Reported measurements

compound & method & defect level below the conduction band [eV] \\
\hline
GaAs (donor, for Si) & experiment & 0.00581 \\
Si (donor, substitutional on Si site, for P) & experiment & 0.044 \\
ZnO (acceptor, 0/- transition, for Cu) & experiment & 0.2 \\
Si (for divacancy) & experiment & 0.4 \\